Values from experiment

- Nb0.801Si0.199 (Pm-3n, film, A15, approximate value, laser-annealed 1000 A film): superconducting temperature (measured) 4 K
- Bi2Sr2CuO6 (film, underdoped, hole doping about 0.08-0.09, broad transition (±6.5 K)): superconducting temperature (measured) 17.5 K
- Tl2Ba2CuO6 (orthorhombic, oxygen content 6+delta): superconducting temperature (measured) 93 K
- Ag0.29In0.26Pb0.22Bi0.24Te0.78Se0.20 (Fm-3m, NaCl type): superconducting temperature (measured) 2.5 K
- Pb0.92Mo6S7.5 (upper end of transition, lower end 13.09 K; sample I): superconducting temperature (measured) 13.98 K
- LaO0.88F0.12FeAs (approximate fluorine content): superconducting temperature (measured) 26 K
- YBa2Cu3O7 (film, oxygen content 7-δ, δ not stated; unirradiated epitaxial film): superconducting temperature (measured) 91 K
- Ta20Nb20Hf20Mo20Ti20 (Im-3m, bcc, arc-melted, nominal composition): superconducting temperature (measured) 3.42 K
- Bi2Sr2CaCu2O8 (Fmmm, Bi-2212): superconducting temperature (measured) 85 K
- RbBi0.6C8 (α, stage 2): superconducting temperature (measured) 1.5 K
- Hg4Na: superconducting temperature (measured) 3.05 K
- PdTe1.06 (P63/mmc, NiAs type): superconducting temperature (measured) 2.11 K